Laboratory data

formula & method & diffusion prefactor D0 [cm²/s] \\
\hline
Si0.2Ge0.8 (film, relaxed, for As, 969 to 1198 K) & experiment & 11 \\
Ag (for Co, 973 to 1214 K) & experiment & 1.9 \\
GaAs (n+ Si-doped, hydrogen-implanted, post-implantation annealing, for H) & experiment & 1.54e-05 \\
GaAs (intrinsic, 1 atm arsenic vapour pressure, above 736 C, for Ga) & experiment & 0.64 \\
Al (for Al, 600 to 700 K) & experiment & 0.1 \\
Ni (for H) & experiment & 0.0067 \\
Ti0.66Nb0.34 (for Nb, 1333 to 2023 K) & experiment & 0.0096 \\
Zr0.974Cr0.026 (for Cr, 1233 to 1373 K) & experiment & 0.19 \\
Ni (low concentration, for Mn) & experiment & 7.5 \\
Au (polycrystal, for Au, 973 to 1323 K) & experiment & 0.091 \\
Al (fcc, for Cu) & experiment & 0.08 \\
Si (fit to several investigators' data, for O, 543 to 1673 K) & experiment & 0.13 \\
Si (positive vacancy term, scales p/ni, for B) & experiment & 0.72 \\
Pd (fcc, dilute limit, lower of two temperature ranges, for H) & experiment & 4.2e-05 \\
V (for Fe, 1473 to 1823 K) & experiment & 2.48 \\
Si (for In) & experiment & 16 \\
Al2O3 (polycrystal, tritium, for H, 573 to 1473 K) & experiment & 1.3e-06 \\
Al0.9777Si0.001Zn0.0213 (polycrystal, for Zn, 673 to 837 K) & experiment & 0.26 \\
Cu0.84Zn0.16 (α, chemical interdiffusion coefficient, for Zn) & experiment & 0.095 \\
ZrSiO4 (zircon, for Th) & experiment & 863000 \\
SiO2 (amorphous, Type II vitreous silica, for Na, 523 to 873 K) & experiment & 1.3 \\
Co (ε, 5 atm hydrogen, for H) & experiment & 0.034 \\
NaCl (high impurity concentration limit, for Sr, 773 to 1003 K) & experiment & 0.0076 \\
Ag (for V, 1012 to 1218 K) & experiment & 2.7 \\
Si (for In, 1373 to 1623 K) & experiment & 16.5 \\
LiF (for Li, 833 to 1043 K) & experiment & 2.3 \\
GaSb (F-43m, zincblende, for Sn) & experiment & 2.4e-05 \\
Mo (for Mo) & experiment & 0.1 \\
GaAs (for S) & experiment & 7900 \\
Ti (polycrystal, β, high-activation-energy term of two-exponential fit, for V, 1173 to 1813 K) & experiment & 3.4 \\
Fe (Fm-3m, γ (fcc), dilute, for S, 1473 to 1623 K) & experiment & 2.42 \\
RbI (337 C to melting point, for Kr) & experiment & 0.0016 \\